{"formula": "AgInSe2 (I-42d, chalcopyrite, 298 K)", "source": "experimental", "band gap [eV]": 1.2}
{"formula": "SiC (3C)", "source": "experimental", "band gap [eV]": 2.42}